SrMoO3 by measurement -> formation enthalpy -1280 kJ/mol